Experiments find that Ti (polycrystal, commercially pure, annealed) has a Young's modulus of 114 GPa.

Experiments find that Al2O3 (whisker, representative value) has a Young's modulus of 427 GPa.

Experiments find that Mg80Y10Cu10 (amorphous) has a Young's modulus of 46 GPa.

Experiment gives SiC (ceramic, β) a Young's modulus of 430 GPa.

Experiments find that Ni (whisker, along fibre axis) has a Young's modulus of 214 GPa.

Experiments find that SiO2 (amorphous, Type V, dry synthetic) has a Young's modulus of 70 GPa.

Experiments find that MgO (whisker, along its axis) has a Young's modulus of 310 GPa.

Experiment gives KAlSi2O6 (ceramic, leucite, 93% dense, crystallised from geopolymer) a Young's modulus of 65 GPa.

Experiment gives C (graphite, whisker, along fibre axis) a Young's modulus of 686 GPa.

Experiments find that Al2O3 (ceramic, 99.9% Al2O3, 298 K) has a Young's modulus of 386 GPa.

Experiments find that Be (isotropic) has a Young's modulus of 308 GPa.

Experiments find that Zr (P63/mmc, polycrystal, α (hcp), worked and annealed, most probable value) has a Young's modulus of 94 GPa.

Experiment gives Si3N4 (ceramic, bearing-type ball) a Young's modulus of 310 GPa.

Experiments find that ZrSi2 has a Young's modulus of 260 GPa.

Experiments find that Zr0.9Y0.2O2.1 (cubic, yttria-stabilized zirconia, 10 mol% Y2O3, at kHz frequency, along [110], 300 K) has a Young's modulus of 179 GPa.

Experiment gives Ru (hcp) a Young's modulus of 422 GPa.

Experiment gives Au (fcc, annealed) a Young's modulus of 80 GPa.

Experiments find that HfC (ceramic, sample density 11.94 g/cm3, 298 K) has a Young's modulus of 424 GPa.

Experiments find that AlN (P63mc, ceramic, wurtzite, sintered) has a Young's modulus of 308 GPa.

Experiment gives SiC (ceramic, hot-pressed, purity above 99%) a Young's modulus of 420 GPa.

Experiments find that Al2O3 (fibre, along its axis) has a Young's modulus of 380 GPa.

Experiments find that Ti (P63/mmc, hcp) has a Young's modulus of 104 GPa.

Experiments find that Si has a Young's modulus of 170 GPa.

Experiment gives Ru (hcp) a Young's modulus of 412 GPa.